Measured properties

By experiment, one obtains for BaO (293 K) an elastic constant C44 of 36 GPa. By experiment, one obtains for Na (Im-3m, bcc, adiabatic, 80 K) an elastic constant C44 of 5.9 GPa. By experiment, one obtains for BaSO4 (barite, 298 K) an elastic constant C44 of 12 GPa. By experiment, one obtains for C (graphite, from TA phonon dispersion slope) an elastic constant C44 of 3.8 GPa. By experiment, one obtains for Ta0.96Nb0.04 (Im-3m, bcc, 300 K) an elastic constant C44 of 80 GPa. Measurements on KCN yield an elastic constant C44 of 1.5 GPa. Measurements on BiB3O6 (α, 298 K) yield an elastic constant C44 of 17 GPa. Measurements on KBr (fcc, adiabatic, 300 K) yield an elastic constant C44 of 5.1 GPa. Measurements on MgCu2 (Fd-3m) yield an elastic constant C44 of 42 GPa. Measurements on GaN (P63mc, wurtzite, GaN substrate) yield an elastic constant C44 of 94 GPa. Measurements on Hg (rhombohedral, 83 K) yield an elastic constant C44 of 13 GPa. By experiment, one obtains for Ta an elastic constant C44 of 82 GPa.